Values from experiment

Measurements on Li1.138Mn0.483Ni0.186Co0.193O2 (R-3m, powder, R-3m layered, weak C2/m superstructure ordering, subcell) yield a unit cell of a = 2.855 Å, c = 14.253 Å. By experiment, one obtains for Bi2Sr2CaCu2O8 (Bi2212) a unit cell of a = 5.408 Å, b = 5.413 Å, c = 30.81 Å. Measurements on Ce2Cr7Al10 (R-3m, Th2Zn17 type) yield a unit cell of a = 9.07 Å, c = 13.01 Å. By experiment, one obtains for Na11Sn2PS12 (tetragonal, 280 K) a unit cell of a = 13.615 Å, c = 27.224 Å. Measurements on NdFe6Ge6 (P6/mmm, YCo6Ge6 type) yield a unit cell of a = 5.142 Å, c = 4.096 Å. By experiment, one obtains for LaNi4.5Al0.5 (P6/mmm, CaCu5 type) a unit cell of a = 5.049 Å. Measurements on Si2N2O (sinoite) yield a unit cell of b = 8.843 Å, c = 4.835 Å. By experiment, one obtains for GaAs (approximate, given as unit cell diameter) a unit cell of a = 5.65 Å.